Measured properties

As measured, Mg(BH4)2 (hexagonal, average metal-boron distance, for Mg-B) is found to have a bond length of 2.42 Å.
As measured, Nb3Ge (amorphous, film, for Ge-Nb) is found to have a bond length of 2.66 Å.
As measured, Na3Sc2(PO4)3 (Cc, monoclinic, average, 6-coordinate Sc, for Sc-O) is found to have a bond length of 2.092 Å.
As measured, KH2PO4 (for P-O, 132 K) is found to have a bond length of 1.538 Å.
CsH3(SeO4)2 (mean, Se-OH bond, O is hydrogen donor and metal-coordinated, for Se-O) was studied experimentally, and its bond length equals 1.686 Å.
As measured, Li2SiO3 (Cmc21, bridging oxygen, for Si-O) is found to have a bond length of 1.677 Å.
As measured, La0.85Ba0.15MnO3 (perovskite, for Mn-O) is found to have a bond length of 1.9569 Å.
P2O5 (amorphous, terminal bonds, for P-O) was studied experimentally, and its bond length equals 1.432 Å.